Ba2SiO4 (orthorhombic) by measurement -> unit cell c = 7.51 Å